Values from experiment

formula & method & defect level below the conduction band [eV] \\
\hline
Si (for Ir) & experiment & 0.629 \\
C (diamond, donor, activation energy, for N) & experiment & 1.7 \\
Si (single acceptor, for oxygen-vacancy complex) & experiment & 0.17 \\
Si (acceptor, deep, for Pt) & experiment & 0.25 \\
Si (3.4e+16 carriers per cm³, donor, lowered by doping, for P) & experiment & 0.0398 \\
GaN (P63mc, wurtzite, donor, N site, for O) & experiment & 0.03 \\
Ge (acceptor, third of three levels, for Au) & experiment & 0.04 \\
CdTe (donor on Te site, for Cl) & experiment & 0.014 \\
Si (-/0 transition, for vacancy-phosphorus pair (E-center)) & experiment & 0.44 \\
Si (deep donor, proton-irradiated n-type, for Si-P3 defect) & experiment & 0.47 \\
Si (acceptor-like, single vacancy, for vacancy) & experiment & 0.09 \\
Si (acceptor, for B interstitial) & experiment & 0.45 \\
Si (acceptor (uncertain), for CoHx complex) & experiment & 0.17 \\
Si (-/0 transition, emission activation energy, for Au) & experiment & 0.53 \\
Si (double donor, neutral charge state (0/+), isolated substitutional, for S) & experiment & 0.32 \\
CdS (donor, S site, for Cl) & experiment & 0.03 \\
Si (donor (0/+), interstitial, for Ti) & experiment & 0.28 \\
SiC (4H, 3- charge state, semi-insulating, tentative identification, for Si vacancy, 77 K) & experiment & 1.15 \\
SiC (film, 4H, n-type epilayer, neutron-irradiated, Arrhenius activation energy, for Z1/Z2 defect) & experiment & 0.659 \\
GaP (F-43m, zincblende, recombination centre, for Mg-O complex) & experiment & 0.14 \\
Si (acceptor, for Co) & experiment & 0.53 \\
Si (acceptor (tentative), for cobalt-hydrogen complex CoHx) & experiment & 0.07 \\
Si (for Ag) & experiment & 0.51 \\
Si (substitutional, electron trap, tentative assignment, for Fe) & experiment & 0.38 \\